Values from experiment

| composition | superconducting temperature [K], measured |
|---|---|
| Tl2Ba2CaCu2O8 (ceramic, Tl-2212, nominal cations) | 108 |
| Li2IrSi3 (P31c, trigonal) | 3.8 |
| Tl0.5Pb0.5Sr2CaCu2O7 | 85 |
| Cu1.8Mo6S8 (Chevrel phase) | 10 |
| Tl0.5Pb0.5Sr2Y0.4Ca0.6Cu2O7 (polycrystal) | 89 |
| Eu1.85Ce0.15CuO4 (I4/mmm, ceramic, T', sintered 1100 C, argon annealed 885 C) | 13 |
| Ti0.975Rh0.025 (α martensite, as-cast) | 1.8 |
| CeCu2Si2 (I4/mmm, ThCr2Si2 type, less pure sample, annealed at 900 C) | 0.66 |
| V3Au | 3.2 |
| Bi2Sr2Ca2Cu3O10 (nominal oxygen content) | 110 |
| TiN (cubic) | 5.6 |
| La0.5Th0.5NiC2 (CeNiC2 type) | 7.9 |
| Bi2Sr2Ca2Cu3O10 (Bi-2223) | 110 |
| Nb3Si (Pm-3n, film, A15, onset, metastable, dc getter sputtered) | 14 |
| NaAlSi0.906Ge0.094 (P4/nmm, anti-PbFCl type) | 6.8 |
| Mo6Se7Br (hP15 (PbMo6S8 type)) | 7.1 |
| GdMo6Se8 (PbMo6S8 type) | 5.6 |
| TiC (Fm-3m, NaCl type, 2% vacancies) | 3.4 |
| NbN0.65C0.35 (highest reported) | 18 |
| Be (compact bulk material, approximate value) | 0.03 |
| HfN0.989 | 6.6 |
| Mo3Sb7 | 2.2 |
| Bi2Sr2CuO6 (oxygen excess present) | 10 |
| Tl2Ba2CaCu2O8 (Tl-2212) | 109 |
| Sn (bulk metal) | 3.7 |
| BaOs4P12 (filled skutterudite) | 1.8 |
| YBa2Cu3O7 (film, film on SrTiO3 from all-iodide precursors) | 90 |
| NiBi3 (Al3Ni type, oP16) | 4.1 |
| CeCu2Si2 (polycrystal, very clean sample) | 0.64 |
| Th0.98Se | 1.4 |
| Cu2Mo6O2S6 | 9 |
| Hg0.104Tl0.896 | 3 |